Measured properties

Experiment gives Ca3Li0.3Nb1.8Ga2.9O12 (Ia-3d, ceramic, garnet, approximate) a melting point of 1450 °C.
Experiments find that InCl3 (under pressure, above its listed boiling point) has a melting point of 586 °C.
Experiment gives AlB12 (incongruent, peritectic) a melting point of 2070 °C.
Experiment gives Fe3Ga4 (incongruent) a melting point of 906 °C.
Experiments find that InSb (congruent) has a melting point of 530 °C.
Experiments find that NbO2 has a melting point of 1910 °C.
Experiments find that NaAlSi3O8 (feldspar) has a melting point of 1118 °C.
Experiments find that ZrCl4 (sublimes at 335 C) has a melting point of 437 °C.
Experiment gives S (S8 ring molecular form) a melting point of 119 °C.
Experiment gives Bi2O3 a melting point of 815.8 °C.
Experiments find that Kr (solid) has a melting point of -157.4 °C.
Experiments find that Au0.448Pd0.552 has a melting point of 1460 °C.
Experiment gives Cr2O3 (rhombohedral) a melting point of 2330 °C.
Experiments find that B10H14 has a melting point of 99 °C.
Experiments find that SbCl3 has a melting point of 73.4 °C.
Experiments find that KF(HF)2 has a melting point of 71.7 °C.